Reported measurements

compound	core-level binding energy (experimental) [eV]
W (M5, for W)	1810
CuSO4 (2p, for S)	169.1
NiO (Fm-3m, film, rocksalt, 2p3/2, C 1s at 284.6 eV, Ar+ sputtered, for Ni)	854.6
Cu2ZnSnS4 (film, 2p1/2; grown by SILAR, for Cu)	952.05
Fe (3p3/2, relative to Fermi level, for Fe)	52.7
W (4d3/2, for W)	257
Y0.50Ca0.50MnO3 (3d5/2, C 1s at 284.8 eV, for Y)	156.5
Pr (5p3/2, for Pr)	22.3
Ru(NH3)6Cl2 (3d5/2, for Ru)	279.5
Pb2P2S6 (4d5/2, C 1s at 285.0 eV, for Pb)	413.3
As2O5 (3d, for As)	46.4
ReO2 (O 1s, average of database entries, for O)	530.1
SnO (3d3/2, C 1s read at 286.4 eV, for Sn)	495.4
KF (2s, for K)	377.6
Ce (3d5/2, for Ce)	883.5
CuO (1s, for O)	529.6
Ca3(VO4)2 (powder, V 2p3/2, for V)	516.8
Tm2O3 (4d, for Tm)	180
FeO (2p3/2, for Fe)	709.3
K2TiF6 (2p3/2, for Ti)	462.1
ZnO (3d, approximate value, for Zn)	10
SnO2 (3d5/2, C 1s set at 284.9 eV, for Sn)	486.3
Zn (2p3/2 (L3), for Zn)	1022
Fe (film, Fe 2p, component in sputtered passive film, for Fe)	707.3